Experimental results

composition, source, linear thermal expansion coefficient [10⁻⁶/K]
"Mn3Ga0.75Si0.25N (antiperovskite, negative-expansion range at magnetic transition, 272 to 420 K)", measured, -14
"Cu (film, electrodeposited coating)", measured, 16.5
"Sn (tetragonal, in the basal plane, 293 K)", measured, 16.5
"SiO2 (amorphous, fused silica, Corning 7940, 273 to 473 K)", measured, 0.57
"Co (hydrogen-reduced, compressed powder, 313 K)", measured, 12.36
"C (powder, graphite, natural graphite, mean over 0-800 C, along c, 273 to 1073 K)", measured, 28.3
Pt0.9Ir0.1 (83.15 to 273.15 K), measured, 7.74
"Pd (mean coefficient, 273 to 373 K)", measured, 11.9
Ni (20 K), measured, 0.155
Gd3Sc2Ga3O12, measured, 7.5
"NbC (film, fcc)", measured, 6.84
"K (polycrystal, 273 to 323 K)", measured, 85
"Tm (along c, 400 K)", measured, 20
"BN (ceramic, cubic, 298 to 773 K)", measured, 3.4
GaAs (doped), measured, 6.4
TiC, measured, 7.7
"KMg3(Si3Al)O10F2 (fluor-phlogopite, mean, below 400 C, along c)", measured, 17.3
"Pu (β (monoclinic), along principal axis III, perpendicular to b and axis I, 406 to 475 K)", measured, 7
"ZrSiO4 (ceramic, zircon, 293 to 773 K)", measured, 3
"SiO2 (amorphous, fused silica, 273 to 473 K)", measured, 0.571
"Si3N4 (ceramic, substrate ceramic)", measured, 3.8
"Zr (average over crystal axes, 100 K)", measured, 4.09
"CdS (along c, 300 K)", measured, 4.1
W2C (hexagonal), measured, 5.8
"Al2O3 (R-3c, polycrystal, corundum, 293 to 1273 K)", measured, 9
"KCoF3 (cubic, from smoothed lattice parameters, 294.6 K)", measured, 12.5
"NaBr (Fm-3m, NaCl structure, 300 K)", measured, 44.8
"Al2O3 (R-3c, ceramic, α, 99.9% pure, 3.99 g/cm3, grain size 15-45 um, 298 to 673 K)", measured, 7.4
"ZnCO3 (R-3c, calcite type, along c, 298 K)", measured, 23.51
"CaF2 (Fm-3m, fluorite, along [111], 298 K)", measured, 18.9
"Al2Si4O10(OH)2 (pyrophyllite, 293 to 473 K)", measured, 3.5
"NaH3(SeO3)2 (P21/c, monoclinic, along principal axis 1 in (010) plane, 213 K)", measured, -1.3